{"formula": "Sb (rhombohedral, 273 to 373 K)", "source": "experimental", "linear thermal expansion coefficient [10⁻⁶/K]": 11}
{"formula": "Al (373 K)", "source": "experimental", "linear thermal expansion coefficient [10⁻⁶/K]": 25}
{"formula": "Zr (P63/mmc, α, hcp (A3), Hf content below 0.01%, in the basal plane, 473 K)", "source": "experimental", "linear thermal expansion coefficient [10⁻⁶/K]": 6}
{"formula": "Au (273.15 to 473.15 K)", "source": "experimental", "linear thermal expansion coefficient [10⁻⁶/K]": 15}
{"formula": "KH2PO4 (along c, 300 K)", "source": "experimental", "linear thermal expansion coefficient [10⁻⁶/K]": 42}
{"formula": "LaSn3 (293 K)", "source": "experimental", "linear thermal expansion coefficient [10⁻⁶/K]": 19}
{"formula": "Be (along c, 273 to 293 K)", "source": "experimental", "linear thermal expansion coefficient [10⁻⁶/K]": 8.6}
{"formula": "CsAlSi2O6 (pollucite, 298 to 1273 K)", "source": "experimental", "linear thermal expansion coefficient [10⁻⁶/K]": 4.5}
{"formula": "Sn (273 to 373 K)", "source": "experimental", "linear thermal expansion coefficient [10⁻⁶/K]": 22}
{"formula": "Mn0.45Zn0.45Fe2.1O4 (ceramic, ferrite)", "source": "experimental", "linear thermal expansion coefficient [10⁻⁶/K]": 11}
{"formula": "Zr0.942Y0.058O1.971 (ceramic, zirconia with 3 mol% Y2O3, 298 K)", "source": "experimental", "linear thermal expansion coefficient [10⁻⁶/K]": 9.6}
{"formula": "Ti (α, hcp, approximate value)", "source": "experimental", "linear thermal expansion coefficient [10⁻⁶/K]": 9}